[experimental] Zn0.6Mn2.4O4: magnetic order = ferrimagnetic